Values from experiment

RbCoF3 (Pm-3m, cubic perovskite, Hill average of single-crystal elastic constants, 295 K) was studied experimentally, and its Poisson's ratio equals 0.287. Al67Ti25Fe8 (Pm-3m, L1_2) was studied experimentally, and its Poisson's ratio equals 0.16. As measured, Si3N4 (amorphous, film, LPCVD, residual tensile stress 1040 MPa) is found to have a Poisson's ratio of 0.13. As measured, Si3N4 (ceramic, hot-pressed, representative value) is found to have a Poisson's ratio of 0.27. CaCO3 (calcite) was studied experimentally, and its Poisson's ratio equals 0.28. TiC (near-stoichiometric) was studied experimentally, and its Poisson's ratio equals 0.19. AgGaS2 was studied experimentally, and its Poisson's ratio equals 0.37. As measured, CaSO4(H2O)2 (gypsum) is found to have a Poisson's ratio of 0.285. As measured, Mg1.8Fe0.2SiO4 (olivine, isotropic, derived from measured elastic moduli, 300 K) is found to have a Poisson's ratio of 0.249. SiO2 (amorphous, film, deposited from TEOS) was studied experimentally, and its Poisson's ratio equals 0.17. Ag (298 K) was studied experimentally, and its Poisson's ratio equals 0.379. As measured, Fe2O3 (R-3c, hematite, sample density 5.007 g/cm3) is found to have a Poisson's ratio of 0.318. Co (polycrystal, fcc + hcp, cast, mixed 33% fcc and 67% hcp) was studied experimentally, and its Poisson's ratio equals 0.32. As measured, CsI (Pm-3m, cesium chloride, from stiffness constants, along [100]) is found to have a Poisson's ratio of 0.22. As measured, La2Zr2O7 is found to have a Poisson's ratio of 0.28. As measured, CsNiCl3 (from measured elastic constants, load in basal plane, transverse strain along c, in the basal plane) is found to have a Poisson's ratio of 0.11. As measured, Fe (α, -S12/S11 from single-crystal elastic constants, along [100], 298 K) is found to have a Poisson's ratio of 0.36. SiO2 (amorphous, fused silica, 298 K) was studied experimentally, and its Poisson's ratio equals 0.17. As measured, Cu (soft, pure, 298 K) is found to have a Poisson's ratio of 0.34. As measured, MnO (isotropic aggregate average, 400 K) is found to have a Poisson's ratio of 0.303. As measured, ZrC0.964 (ceramic, hot-pressed, 3% porosity, adjusted to zero porosity, 298 K) is found to have a Poisson's ratio of 0.191. As measured, Si3N4 (amorphous, film, stoichiometric film) is found to have a Poisson's ratio of 0.27. As measured, Al (cubic, 298 K) is found to have a Poisson's ratio of 0.3456. LiTaO3 (trigonal, Hill average of measured adiabatic single-crystal elastic constants, 298 K) was studied experimentally, and its Poisson's ratio equals 0.207. Fe (α bcc) was studied experimentally, and its Poisson's ratio equals 0.29. Sr (polycrystal) was studied experimentally, and its Poisson's ratio equals 0.36. As measured, ZnSe (CVD material) is found to have a Poisson's ratio of 0.28. As measured, Al2O3 (synthetic sapphire (ruby)) is found to have a Poisson's ratio of 0.25. As measured, Cu is found to have a Poisson's ratio of 0.326. Ti was studied experimentally, and its Poisson's ratio equals 0.342. As measured, SiC (polycrystal, cubic, isotropic average from single-crystal data, 293 K) is found to have a Poisson's ratio of 0.181. As measured, Pd80Si20 (amorphous) is found to have a Poisson's ratio of 0.41.